Cadmium metastannate has a 3.0 eV band gap. The valence and conduction bands of LaZnPO are separated by 1.5 eV.